As measured, Ti0.66Nb0.34 (approximate value, zero field) is found to have a superconducting temperature of 8 K. As measured, ErBa2Cu3O6.8 (ceramic, midpoint of resistive transition) is found to have a superconducting temperature of 91.8 K. Bi1.8Pb0.2Sr2CaCu2O8 (excess oxygen) was studied experimentally, and its superconducting temperature equals 91.1 K. RhMo was studied experimentally, and its superconducting temperature equals 1.75 K. Tl2Ba2CaCu2O8 (Tl-2212, highest reported, nominal oxygen content) was studied experimentally, and its superconducting temperature equals 110 K. As measured, Nb3Ge (film, non-equilibrium phase) is found to have a superconducting temperature of 23 K. YBa2Cu3O6.94 (ceramic, orthorhombic, 10-90% transition width 1.5 K) was studied experimentally, and its superconducting temperature equals 92.5 K. Na2CsC60 (Pa-3) was studied experimentally, and its superconducting temperature equals 11.6 K. Nb (polycrystal, commercial wire, resistivity ratio 20.1) was studied experimentally, and its superconducting temperature equals 9.16 K. NbS2 (highest measured value) was studied experimentally, and its superconducting temperature equals 6 K. Tc0.941Co0.059 (hcp) was studied experimentally, and its superconducting temperature equals 5.98 K. As measured, BaPb0.7Bi0.3O3 (tetragonal perovskite) is found to have a superconducting temperature of 12 K. As measured, YBa2Cu3O6.96 (orthorhombic, approximate value) is found to have a superconducting temperature of 90 K. As measured, PbMo6S8 (Chevrel) is found to have a superconducting temperature of 14 K. YBa2Cu3O7 (film, nominal value) was studied experimentally, and its superconducting temperature equals 92 K. Ti (film, α, maximum reported for thin films) was studied experimentally, and its superconducting temperature equals 1.3 K. CsBi2 (Fd-3m, C15) was studied experimentally, and its superconducting temperature equals 4.7 K. Cs2RbC60 (fulleride) was studied experimentally, and its superconducting temperature equals 33 K. As measured, La1.25Ba1.75Cu3O7.1 (tetragonal) is found to have a superconducting temperature of 88 K. Nb40Mo40Si16B4 (amorphous) was studied experimentally, and its superconducting temperature equals 5.3 K. LuRuB2 (LuRuB2 type) was studied experimentally, and its superconducting temperature equals 9.99 K. As measured, La3S4 (I-43d, Th3P4 type) is found to have a superconducting temperature of 8.2 K. As measured, YBa2Cu3O7 (fully oxygenated) is found to have a superconducting temperature of 92 K. PdBiSe was studied experimentally, and its superconducting temperature equals 1 K.